According to lab measurements, Cr (purity at least 99.9%, 1400 K) has a thermal conductivity of 0.611 W/(cm K).
In the laboratory, GaN (P63mc, wurtzite, 300 K) shows a thermal conductivity of 2.2 W/(cm K).
According to lab measurements, Al2O3 (R-3c, sapphire, along c, 300 K) has a thermal conductivity of 0.4 W/(cm K).
According to lab measurements, Gd (273 K) has a thermal conductivity of 0.1 W/(cm K).
In the laboratory, W (high-purity, 600 K) shows a thermal conductivity of 1.37 W/(cm K).
According to lab measurements, BeO (P63mc, ceramic, wurtzite, over 99% pure, 99% dense, 298 K) has a thermal conductivity of 3.1 W/(cm K).
In the laboratory, W (high-purity specimen, 300 K) shows a thermal conductivity of 1.74 W/(cm K).
According to lab measurements, In (tetragonal, 298 K) has a thermal conductivity of 0.818 W/(cm K).
According to lab measurements, GaP (near-intrinsic, 300 K) has a thermal conductivity of 0.77 W/(cm K).
In the laboratory, Ge (Fd-3m, diamond, 1210 K) shows a thermal conductivity of 0.173 W/(cm K).
In the laboratory, Ge (high-purity, 600 K) shows a thermal conductivity of 0.273 W/(cm K).
According to lab measurements, Cu74.5Zn25.5 (maximum of kappa versus temperature, 100 K) has a thermal conductivity of 0.7 W/(cm K).
According to lab measurements, Cr (1200 K) has a thermal conductivity of 0.624 W/(cm K).
According to lab measurements, GaN (approximate value, dislocation density below mid 10^6) has a thermal conductivity of 2.3 W/(cm K).
According to lab measurements, Nb (purity at least 99.9%, 2200 K) has a thermal conductivity of 0.815 W/(cm K).
According to lab measurements, BN (polycrystal, hexagonal, pyrolytic BN, along c, 1173 K) has a thermal conductivity of 0.028 W/(cm K).
According to lab measurements, Ag (99.999+% pure, recommended value, 80 K) has a thermal conductivity of 4.71 W/(cm K).
According to lab measurements, Y3Al5O12 (Ia-3d, garnet, 100 K) has a thermal conductivity of 0.58 W/(cm K).
In the laboratory, SiO2 (α, averaged over crystal directions, 180 K) shows a thermal conductivity of 0.13 W/(cm K).
According to lab measurements, InSb (undoped, 298 K) has a thermal conductivity of 0.162 W/(cm K).
According to lab measurements, Ti (purity at least 99.9%, 70 K) has a thermal conductivity of 0.356 W/(cm K).
According to lab measurements, Al2O3 (R-3c, ceramic, α, 99.9% pure, 3.99 g/cm3, grain size 15-45 um, 673 K) has a thermal conductivity of 0.13 W/(cm K).
According to lab measurements, Tb (α, 298 K) has a thermal conductivity of 0.111 W/(cm K).
In the laboratory, Pb (purity at least 99.9%, 200 K) shows a thermal conductivity of 0.366 W/(cm K).